Reported measurements

When S (orthorhombic, mineral specific gravity) is measured, the density is 2 g/cm³.
When HfB2 (P6/mmm, AlB2 type, theoretical, from lattice) is measured, the density is 11.2 g/cm³.
Researchers measured CsAl(SO4)2(H2O)12 (alum) and found that its density is 1.961 g/cm³.
When CaMg(CO3)2 (dolomite, given as specific gravity, 298 K) is measured, the density is 2.86 g/cm³.
When PtAs2 (Pa-3, sperrylite, natural mineral) is measured, the density is 10.6 g/cm³.
When KAlSi3O8 (microcline, 298 K) is measured, the density is 2.556 g/cm³.
When SiO2 (P63/mmc, high tridymite, high-temperature form) is measured, the density is 2.2 g/cm³.
When SrCeO3 (orthorhombic perovskite, theoretical density from lattice parameters, 298 K) is measured, the density is 5.81 g/cm³.
Researchers measured CaCrO4 (chromatite) and found that its density is 3.14 g/cm³.
When Tl4SnSe3 (tetragonal, calculated from lattice parameters) is measured, the density is 8.43 g/cm³.
When Tl2SnS3 (monoclinic) is measured, the density is 6.27 g/cm³.
When ThAl(UO2)7(PO4)4O2(OH)5(H2O)15 (P-1, althupite, triclinic, calculated from X-ray cell) is measured, the density is 3.98 g/cm³.